Reported measurements

MoSi2 (ceramic, dense, fine-grained, typical value, 373 K) was studied experimentally, and its thermal conductivity equals 54 W/(m K).

As measured, Au (fcc, 298 K) is found to have a thermal conductivity of 317 W/(m K).

As measured, Al (average over 200-500 C, 473 to 773 K) is found to have a thermal conductivity of 229.56 W/(m K).

As measured, Pd (300 K) is found to have a thermal conductivity of 78 W/(m K).

AgBr was studied experimentally, and its thermal conductivity equals 1.21 W/(m K).

Ge (573 K) was studied experimentally, and its thermal conductivity equals 29 W/(m K).

Cu (commercial construction material) was studied experimentally, and its thermal conductivity equals 386 W/(m K).

ZrO2 (300 K) was studied experimentally, and its thermal conductivity equals 5 W/(m K).

As measured, Zn (polycrystal, pure, soft, cast, 683 K) is found to have a thermal conductivity of 96 W/(m K).

As measured, Sn (from fitted correlation, 500 K) is found to have a thermal conductivity of 59.622 W/(m K).

As measured, SiO2 (α-quartz, in the basal plane, 250 K) is found to have a thermal conductivity of 7.5 W/(m K).

As measured, Ni (fcc, 373 K) is found to have a thermal conductivity of 83 W/(m K).

As measured, Ag6.5Sb6.5Ge37Te50 (rhombohedral, total, approximate value, p-type, 300 K) is found to have a thermal conductivity of 1.9 W/(m K).

As measured, Al2O3 (ceramic, nominal 99.5% purity) is found to have a thermal conductivity of 30 W/(m K).

As measured, In (150 K) is found to have a thermal conductivity of 93.9 W/(m K).

Al2Si2O5(OH)4 (kaolinite, 298 K) was studied experimentally, and its thermal conductivity equals 2.6 W/(m K).

Ti1.05S2 (polycrystal, lattice part, textured bulk sample, in-plane (perpendicular to pressing direction), in the basal plane, 300 K) was studied experimentally, and its thermal conductivity equals 1.2 W/(m K).

As measured, Ti3SiC2 (lattice part, 298 K) is found to have a thermal conductivity of 3.8 W/(m K).

TiB2 (ceramic, thermite-sintered, 99% dense, 0.58 wt% O, 298 K) was studied experimentally, and its thermal conductivity equals 90 W/(m K).

As measured, CoSb3 (skutterudite, minimum of the curve, near 400 C, 673 K) is found to have a thermal conductivity of 4 W/(m K).

Sn19.3Cu1.7Zn3P19.9I8 (Pm-3n, type-I clathrate, 300 K) was studied experimentally, and its thermal conductivity equals 0.84 W/(m K).

Al0.99793Mn0.00207 (at solidus, along solidification direction, 933 K) was studied experimentally, and its thermal conductivity equals 225 W/(m K).

As measured, Sb (along c, 298 K) is found to have a thermal conductivity of 24 W/(m K).

As measured, La0.4FeCo3Sb12 (polycrystal, nanograined, ball-milled and hot-pressed, 298 K) is found to have a thermal conductivity of 3 W/(m K).